In0.094Ga0.906As (load 20 g, extrapolated to crack-free impressions) | measured | microindentation hardness 710 kgf/mm²